Measured properties

Pd (from recovery stage around 150 K, for Pd) was studied experimentally, and its interstitial migration energy equals 0.1 eV. C (Fd-3m, diamond, self-interstitial, irradiated diamond, for C) was studied experimentally, and its interstitial migration energy equals 1.6 eV. SrF2 (migration enthalpy, for F) was studied experimentally, and its interstitial migration energy equals 1 eV. As measured, PbF2 (β, for F) is found to have an interstitial migration energy of 0.5 eV.